Laboratory data

When Sr0.5Ba0.5Nb2O6 is measured, the ferroelectric Curie temperature is 388 K. Researchers measured NaNH4SO4(H2O)2 and found that its ferroelectric Curie temperature is 101 K. Researchers measured RbH2PO4 (KH2PO4 type) and found that its ferroelectric Curie temperature is 147 K. When TlGaSe2 (first-order lock-in transition from incommensurate phase) is measured, the ferroelectric Curie temperature is 107 K.